Measured properties

According to lab measurements, AlN (hexagonal) has a linear thermal expansion coefficient of 5.8 10⁻⁶/K.
According to lab measurements, Cu (Fm-3m) has a linear thermal expansion coefficient of 17 10⁻⁶/K.
In the laboratory, Gd (averaged over directions, 100 K) shows a linear thermal expansion coefficient of 5 10⁻⁶/K.
According to lab measurements, V5Si3 (293 to 1043 K) has a linear thermal expansion coefficient of 9.5 10⁻⁶/K.
In the laboratory, C (Fd-3m, diamond, natural diamond, 1600 K) shows a linear thermal expansion coefficient of 5.9 10⁻⁶/K.
According to lab measurements, Zn (along c, 4 K) has a linear thermal expansion coefficient of 0.034 10⁻⁶/K.
In the laboratory, Mn3O4 (spinel, 1073 K) shows a linear thermal expansion coefficient of 8.8 10⁻⁶/K.
In the laboratory, MgO (293 K) shows a linear thermal expansion coefficient of 12 10⁻⁶/K.
In the laboratory, BaSi2 (923 to 1373 K) shows a linear thermal expansion coefficient of 8.6 10⁻⁶/K.
According to lab measurements, SiC (ceramic, α, 298 to 1273 K) has a linear thermal expansion coefficient of 4.8 10⁻⁶/K.
In the laboratory, Be (P63/mmc, A3, along c) shows a linear thermal expansion coefficient of 11 10⁻⁶/K.
In the laboratory, Al (273 to 373 K) shows a linear thermal expansion coefficient of 22 10⁻⁶/K.
According to lab measurements, (Fe0.98Ni0.02)3C (polycrystal, cementite, mean from 293 K to Curie temperature, along a, 293 K) has a linear thermal expansion coefficient of 5 10⁻⁶/K.
According to lab measurements, Al2O3 (R-3c, corundum, average over directions) has a linear thermal expansion coefficient of 8.8 10⁻⁶/K.
In the laboratory, SiC (ceramic, α, pressureless-sintered dense commercial ceramic, 298 to 1273 K) shows a linear thermal expansion coefficient of 4 10⁻⁶/K.
In the laboratory, Ag0.906Mn0.094 (well-annealed alloy, 750 K) shows a linear thermal expansion coefficient of 24 10⁻⁶/K.
In the laboratory, LaB6 (simple cubic, CsCl-type) shows a linear thermal expansion coefficient of 5.6 10⁻⁶/K.
According to lab measurements, PbS (Fm-3m, rock salt) has a linear thermal expansion coefficient of 20 10⁻⁶/K.
In the laboratory, Cu (300 K) shows a linear thermal expansion coefficient of 16 10⁻⁶/K.
In the laboratory, Al2TiO5 (pseudobrookite, along a) shows a linear thermal expansion coefficient of 9.5 10⁻⁶/K.
According to lab measurements, Na8(Al6Si6O24)SO4 (nosean, cubic, 273 to 473 K) has a linear thermal expansion coefficient of 11 10⁻⁶/K.
According to lab measurements, Cr0.65Mo0.35 (well-annealed alloy, provisional values, 293 K) has a linear thermal expansion coefficient of 5.7 10⁻⁶/K.
In the laboratory, GdB6 (Pm-3m, 298 K) shows a linear thermal expansion coefficient of 5.9 10⁻⁶/K.
According to lab measurements, Al2TiO5 (along b, 298 to 873 K) has a linear thermal expansion coefficient of 19 10⁻⁶/K.